{"formula": "Al4C3 (at 700 nm, along c, 298 K)", "source": "measured", "refractive index": 2.75}
{"formula": "La (at 578 nm)", "source": "measured", "refractive index": 1.74}